Reported measurements

Q: What isomer shift has been measured for Fe3Si (Fm-3m, DO3, relative to alpha-Fe; Fe site with 31.0 T field, for Fe)?
A: 0.1 mm/s.

Task: give the experimental result for FeSb2S4 (berthierite, centre shift vs Fe, octahedral Fe2+, for Fe, 298 K).
Answer: isomer shift 0.83 mm/s

Task: give the experimental result for FeTiO3 (ilmenite, against metallic Fe at room temperature; ilmenite phase in lunar basalt, after heating to 800 C, for Fe, 84 K).
Answer: isomer shift 1.19 mm/s

Q: What isomer shift has been measured for Fe4(OH)8Cl (green rust GR1, Fe(II) doublet D1, vs alpha-Fe at ambient, for Fe, 78 K)?
A: 1.26 mm/s.

Task: give the experimental result for CaFe3Si2O8(OH) (ilvaite, relative to Fe; Fe2+, area fraction 0.27, for Fe, 298 K).
Answer: isomer shift 1.03 mm/s

Q: What isomer shift has been measured for AlFe (relative to alpha-iron, converted from 57Co/Pd source, for Fe)?
A: 0.1954 mm/s.

Q: What isomer shift has been measured for Rb2SbCl6 (Sb(V) site, relative to 121Sb in SnO2, for Sb, 80 K)?
A: -2.4 mm/s.

Q: What isomer shift has been measured for Fe3S4 (greigite, relative to metallic Fe, sextet 1 of 2, for Fe, 298 K)?
A: 0.17 mm/s.